Measured properties

[experimental] KFe3Si3FeO10(OH)2 (ferri-annite, synthetic): monoclinic angle β = 100.07 °
[experimental] Nb2O5 (β, monoclinic): monoclinic angle β = 120 °
[experimental] NH4SCN (81 K): monoclinic angle β = 97.19 °
[experimental] Na2CoCrF7 (monoclinic weberite type (Z = 16), 298 K): monoclinic angle β = 99.67 °
[experimental] NaAl3Si3O10(OH)2 (paragonite, natural, K-bearing (2.17 wt% K2O)): monoclinic angle β = 95 °
[experimental] NiSO4(H2O)6 (nickel-hexahydrite): monoclinic angle β = 98.42 °
[experimental] Bi2Ni3Se2 (Bi2Ni3S2 type (parkerite)): monoclinic angle β = 133.24 °
[experimental] Mg4Ga4Ge3O16 (surinamite-type polytype, A2/a): monoclinic angle β = 109.29 °
[experimental] V6O13 (monoclinic): monoclinic angle β = 100.87 °
[experimental] MgCa5Cu2(UO2)4(CO3)12(H2O)33 (paddlewheelite): monoclinic angle β = 90.474 °
[experimental] Ca2Al1.5Mn1.5(SiO4)3OH (piemontite): monoclinic angle β = 115.7 °
[experimental] Hg4GeS6 (low-temperature, monoclinic): monoclinic angle β = 109.48 °
[experimental] Nd2(OH)4SO4(H2O)2 (powder): monoclinic angle β = 90.296 °
[experimental] Ca2Al2.16Fe0.84Si3O12(OH) (epidote): monoclinic angle β = 115.38 °
[experimental] Cu2(OH)3Cl (botallackite type): monoclinic angle β = 93.25 °
[experimental] TlV5S8: monoclinic angle β = 103.97 °
[experimental] HoO(OH) (monoclinic): monoclinic angle β = 109 °
[experimental] Na2CO3 (natrite): monoclinic angle β = 101.32 °
[experimental] Ca2Mg(AsO4)2(H2O)2 (wendwilsonite): monoclinic angle β = 107.4 °
[experimental] (Zn0.70Ni0.30)3(PO4)2 (powder, γ): monoclinic angle β = 94.48 °
[experimental] K2NbOF5(H2O) (monoclinic): monoclinic angle β = 95 °
[experimental] Zn(NH3)2F2: monoclinic angle β = 108.26 °
[experimental] Na3NbO4 (monoclinic): monoclinic angle β = 108.9 °
[experimental] BaAl2Si2O8 (celsian): monoclinic angle β = 115 °